Gap
- K2Cu2GeS4: 2.3 eV
- KH3(SeO3)2: 4.88 eV